According to lab measurements, PbO2 (P42/mnm, rutile) has a unit cell of a = 4.95 Å, c = 3.38 Å.
According to lab measurements, Cd2SnO4 (powder) has a unit cell of a = 5.546 Å, b = 9.888 Å, c = 3.193 Å.